Consider MgF₂, which has a band gap of 12.2 eV.

How wide is the band gap in ZnF₂? It's about 7.0 eV.